Experimental results

As measured, Mg0.33Mn0.67F2 (P42/mnm, rutile) is found to have a unit cell of a = 4.77 Å, c = 3.215 Å.
Nd2S3 (α) was studied experimentally, and its unit cell equals a = 7.42 Å.
LaSrCoO4 (I4/mmm, K2NiF4 type) was studied experimentally, and its unit cell equals a = 3.806 Å, c = 12.503 Å.
As measured, Rb2NpF7 (K2NbF7 type) is found to have a unit cell of a = 6.26 Å, b = 13.42 Å, c = 8.9 Å.